Values from experiment

| composition | core-level binding energy [eV], experimental |
|---|---|
| In (3d3/2, for In) | 451.4 |
| Si3N4 (powder, Si 2p, SiN4 component, as-received powder, for Si) | 101.42 |